Measured properties

CdGeAs2 | experimental | density 5.6 g/cm³
FeS (P-62c, troilite, X-ray density) | experimental | density 4.84 g/cm³
Sb2O3 (Fd-3m, senarmontite, X-ray density) | experimental | density 5.583 g/cm³
Na4GeMo12O40(H2O)8 (P-1, α-Keggin, triclinic, X-ray density) | experimental | density 3.62 g/cm³
UO3 (monoclinic) | experimental | density 8.017 g/cm³
Cu3Sn (orthorhombic Cu3Ti type) | experimental | density 8.9 g/cm³
Cd(BO2)2(H2O) (orthorhombic) | experimental | density 3.758 g/cm³
HfC (Fm-3m, NaCl type, theoretical density) | experimental | density 12.58 g/cm³
CaMg(CO3)2 (R-3, dolomite, from specific gravity of mineral) | experimental | density 2.85 g/cm³
BaC2 | experimental | density 3.9 g/cm³
MgS (niningerite) | experimental | density 2.66 g/cm³
NaNH2 | experimental | density 1.37 g/cm³
Al4C3 (rhombohedral, theoretical density) | experimental | density 2.99 g/cm³
K2Cr2O7 (triclinic, given as specific gravity) | experimental | density 2.69 g/cm³
CdPd(CN)6 (cubic Prussian blue analog) | experimental | density 1.92 g/cm³
B (β-tetragonal) | experimental | density 2.367 g/cm³